According to lab measurements, Ca has a melting point of 845 °C.
In the laboratory, B2O3 shows a melting point of 445 °C.
According to lab measurements, CoI2(H2O)2 has a melting point of 100 °C.
In the laboratory, Li (gettered with yttrium) shows a melting point of 180 °C.